Reported measurements

Experiments find that Al2O3 (ceramic, 1 kg load, 99.9% purity, 3.92 g/cm3, grain size 3 um) has a Knoop hardness of 14.5 GPa.

Experiments find that C (Fd-3m, diamond, type Ia, static loading, approximate, 298 K) has a Knoop hardness of 70 GPa.

Experiment gives TiO2 (P42/mnm, rutile) a Knoop hardness of 10 GPa.

Experiments find that Al6Si2O13 (ceramic, mullite, 600 g load, finest grain size) has a Knoop hardness of 10.8 GPa.

Experiment gives C (Fd-3m, (110) face, diamond, type I, 1 kg load, along [001], 298 K) a Knoop hardness of 106 GPa.

Experiments find that C (Fd-3m, diamond, 100 g load, average) has a Knoop hardness of 78 GPa.

Experiments find that Si3N4 (amorphous, vapour-grown, 100 g load) has a Knoop hardness of 20.7 GPa.

Experiments find that MgO has a Knoop hardness of 6.4 GPa.